Tl3AsSe3
Band gap: 1.3 eV

La4As3
Band gap: 0 eV